composition, source, Curie-Weiss temperature [K]
Mn2P2O7 (fit 195-770 K), lab-measured, -23
"CdCr2O4 (Fd-3m, spinel)", lab-measured, -70
"EuCd11 (I41/amd, BaCd11 type)", lab-measured, 18
"CoO (Fm-3m, NaCl type)", lab-measured, -280
Pd0.52In0.48 (Curie-Weiss fit with added temperature-independent term), lab-measured, -10
U0.90Gd0.10Al2, lab-measured, 6
YbBa2Cu3O7 (orthorhombic 1-2-3), lab-measured, -2.4
"ErRhSi (Pnma, TiNiSi type)", lab-measured, -3